Measurements on LiNbO3 (d31) yield a second-harmonic coefficient of -4.6 pm/V.